Measured properties

Measurements on Fe yield a longitudinal speed of sound of 5890 m/s.
By experiment, one obtains for GaAs (along [110]) a longitudinal speed of sound of 5240 m/s.
Measurements on ZnO (P63mc, film, wurtzite, thickness mode, derived from literature data, along c) yield a longitudinal speed of sound of 6100 m/s.
By experiment, one obtains for AlN (film) a longitudinal speed of sound of 11300 m/s.
By experiment, one obtains for C (Fd-3m, polycrystal, diamond, CVD diamond, along [111]) a longitudinal speed of sound of 18800 m/s.
Measurements on Bi12GeO20 (along [111]) yield a longitudinal speed of sound of 3340 m/s.
Measurements on Ag yield a longitudinal speed of sound of 3660 m/s.
Measurements on Zn3P2 (polycrystal) yield a longitudinal speed of sound of 5290 m/s.
Measurements on AlAs (along [001], 4 K) yield a longitudinal speed of sound of 5650 m/s.
Measurements on W (typical value) yield a longitudinal speed of sound of 5200 m/s.
By experiment, one obtains for Cu (approximate typical value, 298 K) a longitudinal speed of sound of 4800 m/s.
By experiment, one obtains for Zn4Si2O7(OH)2(H2O) (hemimorphite, near a-b plane; along = direction cosines, along [-0.469,-0.882,0.047], 298 K) a longitudinal speed of sound of 6310 m/s.
Measurements on LiTaO3 (along a) yield a longitudinal speed of sound of 5630 m/s.
By experiment, one obtains for Cu (polycrystal, fcc) a longitudinal speed of sound of 4740 m/s.
Measurements on H2O (P63/mmc, ice Ih, 273.15 K) yield a longitudinal speed of sound of 3830 m/s.
Measurements on Li2SO4(H2O) (Y-cut, thickness extensional mode, along b) yield a longitudinal speed of sound of 5470 m/s.
By experiment, one obtains for CaSO4(H2O)2 (gypsum, average over crystal directions, 298 K) a longitudinal speed of sound of 5800 m/s.
By experiment, one obtains for Nb4AlC3 (approximate, probably nonstoichiometric) a longitudinal speed of sound of 6610 m/s.
By experiment, one obtains for SN (along [102]) a longitudinal speed of sound of 4000 m/s.
Measurements on SiO2 (quartz, x-axis, along a) yield a longitudinal speed of sound of 5700 m/s.
By experiment, one obtains for Ag (isotropic, derived from tabulated elastic moduli) a longitudinal speed of sound of 3700 m/s.
Measurements on Bi6Cu2Se3.6Cl0.4O6 (polycrystal) yield a longitudinal speed of sound of 2840 m/s.
By experiment, one obtains for BAs (F-43m, zincblende, along [111]) a longitudinal speed of sound of 8150 m/s.
By experiment, one obtains for B4C a longitudinal speed of sound of 14900 m/s.
By experiment, one obtains for B4C (ceramic) a longitudinal speed of sound of 14100 m/s.
By experiment, one obtains for U (293 K) a longitudinal speed of sound of 3370 m/s.
By experiment, one obtains for Fe a longitudinal speed of sound of 5920 m/s.
Measurements on TeO2 (P41212, paratellurite, along c) yield a longitudinal speed of sound of 4260 m/s.
By experiment, one obtains for PbMoO4 (tetragonal, pure mode direction, -16 deg from [100] in (001) plane; from elastic constants, in the basal plane) a longitudinal speed of sound of 3780 m/s.
By experiment, one obtains for Zr (hexagonal, 298 K) a longitudinal speed of sound of 4650 m/s.
By experiment, one obtains for Cu (isotropic, derived from tabulated elastic moduli) a longitudinal speed of sound of 4560 m/s.
By experiment, one obtains for W (Im-3m, bcc, 298 K) a longitudinal speed of sound of 5170 m/s.